Reported measurements

## SiC
Measured results
Vickers hardness: 30 GPa

## Cu3AsS4 (298 K)
Measured results
Vickers hardness: 2 GPa

## ZrO2 (approximate)
Measured results
Vickers hardness: 12.7 GPa

## (ZrO2)0.97(Y2O3)0.03 (ceramic, tetragonal, grain size 1.79 um)
Measured results
Vickers hardness: 10.971 GPa

## ZrN1.00 (Fm-3m, B1 (NaCl), 300 K)
Measured results
Vickers hardness: 15 GPa

## TiN (ceramic, 98% dense, nanocrystalline, grain size 65-75 nm)
Measured results
Vickers hardness: 24 GPa

## B4C (ceramic, approximate)
Measured results
Vickers hardness: 40 GPa

## TiB2 (ceramic, hot-pressed at 1800 °C, 2 N peak load)
Measured results
Vickers hardness: 32.44 GPa

## UN (cubic, 300 to 700 K)
Measured results
Vickers hardness: 8 GPa

## Ho (hexagonal)
Measured results
Vickers hardness: 0.481 GPa

## Al2O3 (ceramic, dense, fine-grained)
Measured results
Vickers hardness: 20 GPa

## VB2
Measured results
Vickers hardness: 21.07 GPa

## Ti3SiC2 (polycrystal)
Measured results
Vickers hardness: 3 GPa

## CuAl2 (polycrystal, θ, 49 N load)
Measured results
Vickers hardness: 3.84 GPa

## ZrB2 (298 K)
Measured results
Vickers hardness: 22 GPa

## ZrO2 (P42/nmc, ceramic, tetragonal, 50 kg load, >92% tetragonal at polished surface, rest mainly monoclinic)
Measured results
Vickers hardness: 11.2 GPa

## In2S3 (β, 50 g load)
Measured results
Vickers hardness: 2.8 GPa

## MgAl2O4 (Fd-3m, ceramic, spinel, transparent ceramic, grain size 23 um)
Measured results
Vickers hardness: 13.6 GPa

## Nb4AlC3 (ceramic, hot pressed)
Measured results
Vickers hardness: 2.6 GPa

## W (Im-3m, (001) face, bcc, Meyer hardness, 1.08 HV)
Measured results
Vickers hardness: 4.32 GPa

## NbC (50 g load)
Measured results
Vickers hardness: 20 GPa

## MgO (polycrystal, approximate, 0.05-0.1 kg load, 1173 K)
Measured results
Vickers hardness: 1.1 GPa

## Tm
Measured results
Vickers hardness: 0.52 GPa

## Pb
Measured results
Vickers hardness: 0.029 GPa

## BN (cubic)
Measured results
Vickers hardness: 44 GPa

## TiC (ceramic)
Measured results
Vickers hardness: 20 GPa

## ScNi3B0.5 (Pm-3m)
Measured results
Vickers hardness: 4.6 GPa

## ZrN
Measured results
Vickers hardness: 15.68 GPa

## LaPO4 (ceramic, bulk, sintered at 1600 C)
Measured results
Vickers hardness: 5 GPa

## (Na2O)0.35(B2O3)0.65 (amorphous, annealed glass, batch composition, load 245 mN, 293 K)
Measured results
Vickers hardness: 4.2 GPa

## Si3N4 (ceramic, commercial sintered ceramic, HV 0.2)
Measured results
Vickers hardness: 14.74 GPa

## Si (Fd-3m, (100) face, diamond)
Measured results
Vickers hardness: 9.3 GPa